Experimental results

- Mn: heat of fusion (measured) 12.13 kJ/mol
- Ho (β): heat of fusion (measured) 12.18 kJ/mol
- ZnCl2: heat of fusion (measured) 10 kJ/mol
- Zn (hcp): heat of fusion (measured) 6.7 kJ/mol
- ZnF2 (P42/mnm, rutile): heat of fusion (measured) 42 kJ/mol
- VO2: heat of fusion (measured) 56 kJ/mol
- Ti3O5: heat of fusion (measured) 138.07 kJ/mol
- LiClO4(H2O)3: heat of fusion (measured) 40.6 kJ/mol
- MoO3 (orthorhombic): heat of fusion (measured) 52.55 kJ/mol
- PbI2: heat of fusion (measured) 24.98 kJ/mol
- Cd: heat of fusion (measured) 6.19 kJ/mol
- Mg(NO3)2(H2O)6 (P21/c): heat of fusion (measured) 41 kJ/mol